Laboratory data

compound & method & bond length [Å] \\
\hline
BeO (ZnS type, for Be-O) & experiment & 1.65 \\
K2Ba(S6O6)2 (terminal S-SO3 bonds, for S-S) & experiment & 2.1 \\
K2SeO4 (Pnma, II, shortest K(2)-O distance, for K-O) & experiment & 2.73 \\
LiCl (rock salt, for Li-Cl) & experiment & 2.57 \\
TeO2 (β (orthorhombic), shortest equatorial bond, for Te-O) & experiment & 1.88 \\
Fe2B (I4/mcm, C16, shortest of several Fe-Fe distances, for Fe-Fe) & experiment & 2.41 \\
K3N(SO3)3(H2O)2 (Pnma, S(1) and S(2) sites, for N-S) & experiment & 1.72 \\
NaAl(SO4)2(H2O)12 (soda-alum, for Na-O) & experiment & 2.453 \\
Er2Ti2O7 (Fd-3m, pyrochlore, for Ti-O) & experiment & 1.955 \\
Ni0.66Mo6Se8 (P-1, triclinic, mean distance, for Mo-Se) & experiment & 2.57 \\
Nb3Si (Pm-3n, A15, for Nb-Nb) & experiment & 2.58 \\
(H3O)2SO4 (C2/c, S(1)-O(3), for S-O, 83 K) & experiment & 1.482 \\